formula	Vickers hardness (experimental) [kgf/mm²]
MnO (Fm-3m, NaCl type)	252
Ni3Al (powder, rapidly solidified powder, annealed at 800 C)	363
SiC (ceramic, sintered)	2800
KH2PO4 (along c)	183
ZnS (F-43m, sphalerite, 100 g load, polished with diamond on lead lap)	202
Ta (Im-3m, bcc, load 500 gf, 293 K)	70
TiN0.97 (film, reactively sputtered at 0.13 mTorr N2, 50 gf load, 298 K)	3250
Y	39
Mo0.947Re0.053 (77 K)	332
Al2O3 (R-3c, sapphire)	2500
Cu3SbS4 (famatinite)	363
Cu3Sn (ε, refined primary grains in Cu-70%Sn alloy, 440 W ultrasound solidification, sample bottom)	514.6
ZrN	1568
H2O (polycrystal, ice, glacier ice core, 235 m depth, vertical section, within grains, 261 K)	5.3
Pt0.949Ir0.051 (annealed, composition converted from wt%)	110
Ag (electrodeposited)	100